Values from experiment

When TiC0.91 (298 K) is measured, the Young's modulus is 448 GPa.